Experimental results

## Te3Cl2 (polycrystal, two-coordinate Te site, relative to Zn125mTe, for Te, 4.2 K)
Measured results
isomer shift: 0.8 mm/s

## Ca4Al2Fe2O10 (powder, brownmillerite, relative to Fe foil; tetrahedral Fe3+, paramagnetic doublet, for Fe, 298 K)
Measured results
isomer shift: 0.1 mm/s

## Fe3B7O13Br (powder, boracite, site C, against Rh(57Co) source at 4.2 K, for Fe, 13.2 K)
Measured results
isomer shift: 1 mm/s

## Pd3Sn (119Sn, relative to SnO2, for Sn)
Measured results
isomer shift: 1.8 mm/s

## Mn2SnO4 (Fd-3m, spinel, against SnO2; octahedral Sn4+, for Sn, 298 K)
Measured results
isomer shift: 0.25 mm/s

## EuBa2Fe0.03Cu2.97O7 (powder, against natural iron; doublet B, gamma ray parallel to c, for Fe, 77 K)
Measured results
isomer shift: 0.41 mm/s

## RuO2 (relative to Ru metal, for Ru, 4.2 K)
Measured results
isomer shift: -0.24 mm/s

## Fe9(PO4)O8 (Fe(5) tetrahedral Fe(II), relative to α-iron, fit model II, for Fe, 292 K)
Measured results
isomer shift: 0.96 mm/s

## FeF2 (relative to stainless steel, second-order Doppler shift included, for Fe)
Measured results
isomer shift: 1.5 mm/s

## FeSiO3 (pyroxene, against Fe metal; octahedral Fe2+, larger-splitting site, for Fe, 77 K)
Measured results
isomer shift: 1.3 mm/s

## Li7Sn3 (relative to BaSnO3, 2e site, for Sn, 298 K)
Measured results
isomer shift: 2.2 mm/s

## EuSe (151Eu, Eu2+, against Eu2O3, for Eu, 298 K)
Measured results
isomer shift: -13 mm/s

## GdFeO3 (relative to alpha-Fe, for Fe)
Measured results
isomer shift: 0.42 mm/s

## FeNi (P4/mmm, tetrataenite, relative to alpha-Fe at 295 K; New Halfa meteorite, for Fe, 298 K)
Measured results
isomer shift: 0.05 mm/s

## CoGa1.2Fe0.8O4 (Fd-3m, polycrystal, spinel, B site, relative to Fe in Rh at 30 K, for Fe, 5 K)
Measured results
isomer shift: 0.24 mm/s

## Be (dilute 197Au impurity in the host lattice, against metallic gold, for Au)
Measured results
isomer shift: 5.6 mm/s

## CoGaFeO4 (Fd-3m, polycrystal, spinel, B site, relative to Fe in Rh at 30 K, for Fe, 5 K)
Measured results
isomer shift: 0.24 mm/s

## Co(NH3)6FeCl6 (against sodium nitroprusside, for Fe, 80 K)
Measured results
isomer shift: 0.75 mm/s

## SbSI (relative to BaSnO3 source, for Sb, 4.2 K)
Measured results
isomer shift: -15 mm/s

## Ti0.959Fe0.041 (powder, β, against Co-57 in stainless steel source at 20 C, for Fe, 1173 K)
Measured results
isomer shift: -0.62 mm/s

## Sm2(SO4)3(H2O)8 (relative to SmF3, for Sm, 298 K)
Measured results
isomer shift: -0.01 mm/s

## K3Fe(CN)6 (relative to sodium nitroprusside, for Fe, 298 K)
Measured results
isomer shift: 0.14 mm/s

## Y0.70Ca0.30Sr2Cu2.78Fe0.01(PO4)0.21O6.16 (Pmmm, relative to iron metal; species H, 20% of spectral area, for Fe, 298 K)
Measured results
isomer shift: -0.17 mm/s

## SnF2 (orthorhombic, relative to SnO2, for Sn)
Measured results
isomer shift: 3.2 mm/s

## FeN0.111 (Fm-3m, austenite, vs alpha-Fe at room temperature; Fe with no near N neighbours (ordered-model fit), for Fe)
Measured results
isomer shift: -0.11 mm/s

## Eu2FeNbO7 (powder, distorted pyrochlore, relative to alpha-Fe; inner doublet, one of three Fe sites, for Fe, 298 K)
Measured results
isomer shift: 0.38 mm/s

## Te(OH)6 (monoclinic, vs 125I/Cu source, taking TeO2 as +0.91, for Te, 80 K)
Measured results
isomer shift: -1 mm/s

## FeAs2 (loellingite, relative to stainless steel, for Fe, 80 K)
Measured results
isomer shift: 0.41 mm/s

## FeNb0.4W0.6O4 (Fe3+ doublet, relative to Rh matrix, for Fe, 300 K)
Measured results
isomer shift: 0.3 mm/s

## Fe2O3 (R-3c, hematite, relative to iron foil; weathering product on pyrite, for Fe)
Measured results
isomer shift: 0.4 mm/s

## FeWO4 (Fe2+ doublet, relative to Rh matrix, for Fe, 77 K)
Measured results
isomer shift: 1.1 mm/s

## Gd3In (dilute 119Sn impurity in host; relative to room-temperature CaSnO3 source, for Sn, 5 K)
Measured results
isomer shift: 1.9 mm/s